Sr1.61La0.26Ba0.13FeMoO6 (I4/m, polycrystal, tetragonal double perovskite, 15.7% Fe/Mo antisite disorder) was studied experimentally, and its saturation moment per atom equals 0.285 μB.
As measured, CuCr0.75Rh1.25Se4 (Fd-3m, spinel, 4.5 K) is found to have a saturation moment per atom of 0.243 μB.
As measured, Mn4N (0 K) is found to have a saturation moment per atom of 0.192 μB.
As measured, Co (film, fcc, 2 ML film between Ag layers, 5 K) is found to have a saturation moment per atom of 2.1 μB.